Experimental results

| formula | reflectance [%], measured |
|---|---|
| FeSbS (P21/c, at 400 nm, gudmundite, R1, lower of two polarisations, natural mineral) | 45.1 |
| Pd4Sb3 (at 546 nm, ungavaite, R2, in air) | 55.9 |
| Ag2HgS2 (P21/c, at 640 nm, imiterite, R2, higher of two polarised values) | 30.3 |
| Al (at 830 nm) | 87 |